Reported measurements

formula	density (lab-measured) [g/cm³]
CaDy2Te4 (rhombohedral)	6.08
Ti3SiC2 (P63/mmc, theoretical density from lattice parameters)	4.52
Ti (approximate average value, 277 K)	4.5
WCl6 (rhombohedral, 298 K)	3.52
BN (β, cubic)	3.45
Mn2SiO4 (orthorhombic, 298 K)	4.11
Ag3AsS3 (R3c, proustite, given as specific gravity)	5.55
SrMgF4 (Cmcm, powder, X-ray density)	3.9
Fe (ε, high-pressure phase, zero-pressure value, 300 K)	8.35
YAlO3 (given as specific gravity)	5.35
Zn3N2 (298 K)	6.22
KCuZnS2 (tetragonal, calculated from X-ray cell)	3.78
Zr (iodide zirconium, >99.5% Zr, vacuum annealed)	6.45
Al2(SeO4)3 (R-3, powder, rhombohedral)	3.56
Am (Fm-3m, β, fcc)	13.65
Lu2O3 (Eu,Tb-doped)	9.4